Values from experiment

formula	linear thermal expansion coefficient (measured) [10⁻⁶/K]
Al0.2Zr0.9Mg0.9W3O12 (powder, orthorhombic, after release of crystal water, along a, 403 to 923 K)	-3.58
ErPO4 (I41/amd, zircon, 293 to 1273 K)	6
Os (hexagonal, along a, 200 K)	4.64
Zr (along c, 473 K)	8.923
Al2Si2O5(OH)4 (kaolin)	8
InAs (F-43m, zincblende, 300 K)	5.1
Dy (in the basal plane, 293 K)	6
Zn (hexagonal, in the basal plane, 298 K)	14.5
Ta (Im-3m, bcc)	5.9
NiSi (linear approximation over temperature, along c)	34
W (mean, mostly over 0-100 C)	4.5
Al2O3 (ceramic, 99.5% alumina, sintered, not fully dense, 298 to 773 K)	7.3
B4C (rhombohedral)	4.73
Al2O3 (ceramic, 99% Al2O3, 293 to 373 K)	6
Pd (85 K)	7
Pt (fcc, 298 K)	9.5
Si (Fd-3m, diamond cubic, 298 K)	2.5
(Fe0.98Ni0.02)3C (polycrystal, cementite, mean from 293 K to Curie temperature, along a, 293 K)	5
Eu (400 K)	26
Mo (273 to 373 K)	4.9
SiC (ceramic, hot-pressed dense high-thermal-conductivity commercial ceramic, 298 K)	3.7
SiC (ceramic, hot isostatically pressed, >99.5% SiC, zero porosity, guideline value, 303 to 1773 K)	4.5
Al2O3 (R-3c, ceramic, corundum, sintered)	7.8
La0.3Sr0.7Ti0.7Co0.3O3 (Pm-3m, powder, cubic perovskite, includes chemical expansion from oxygen loss, 573 to 1173 K)	20.7
MgO (1700 K)	16.7
LiB3O5 (along z)	34
Zn (293 K)	29.39
Th (1300 K)	14.7
Al2O3 (R-3c, ceramic, corundum, 99.9% pure, 15-45 um grains, 298 to 1273 K)	8.3
Pt (approximate mean, ordinary or slightly elevated temperatures)	9
Al2O3 (R-3c, corundum, mean coefficient on heating, labelled alpha-1000; bulk linear, not along one axis)	8.1
TiC (Fm-3m, NaCl type, 83 to 299 K)	3.4